Measured properties

[lab-measured] Nd1.845Ce0.155CuO4.04 (ceramic, annealed 5 h in argon): unit cell = a = 3.945 Å, c = 12.072 Å
[lab-measured] KF(HF)2.5 (173 K): unit cell = a = 8.315 Å, b = 8.384 Å, c = 10.031 Å